Measured properties

composition, source, hole mass [m_e]
"HgTe (F-43m, zincblende, along [100], heavy holes)", measured, 0.378
Ge (mean value), measured, 0.37
"GaSb (F-43m, zincblende, light holes)", measured, 0.044
"P (black phosphorus, orthorhombic, along armchair)", measured, 0.08
"InSb (zincblende, heavy hole, along [111], 20 K)", measured, 0.44
"GaN (hexagonal, A band, average of published reports, heavy holes)", measured, 1.58
"CdS (in the basal plane, 4.2 K)", measured, 0.7
InAs (conductivity (motion) effective mass), measured, 0.3
"Hg0.9Cd0.1Te (9e+18 carriers per cm³, p-type, heavy holes)", measured, 0.5
"CdTe (F-43m, zincblende, 77 K)", measured, 0.66
"InAs (F-43m, zincblende, heavy holes)", measured, 0.3
"GaAs (4.6e+19 carriers per cm³, optical effective mass, p-type)", measured, 0.28
"GaN (P63mc, wurtzite)", measured, 1.5
"ZnSe (F-43m, zincblende, heavy holes)", measured, 0.8
"InSb (cubic (Td), heavy holes)", measured, 0.4
"Ag2S (Im-3m, polycrystal, β, argentite)", measured, 0.23